| formula | unit cell, measured |
|---|---|
| Nb3Ge (Pm-3n, A15, neutron irradiated to 0.75e19 n/cm2, disordered) | a = 5.152 Å |
| Ca4Be2Al2Si9O26(OH)2 (bavenite, natural crystal, slightly Al-deficient (x = 0.1)) | a = 23.19 Å, b = 5.005 Å, c = 19.39 Å |
| TiCr2 (hexagonal, high-temperature form) | a = 4.9 Å, c = 7.927 Å |
| SrFBr (P4/nmm, PbFCl type) | a = 4.218 Å, c = 7.337 Å |
| CuZn (Pm-3m, β-brass, CsCl type, 298 K) | a = 2.94 Å |
| Pr1.004Ni4.992 | a = 4.964 Å, c = 3.983 Å |
| MgSiO3 (enstatite) | a = 18.22 Å, b = 8.829 Å, c = 5.192 Å |
| Eu2SiO4 (orthorhombic high-temperature form, 473 K) | a = 5.665 Å, b = 7.137 Å, c = 9.767 Å |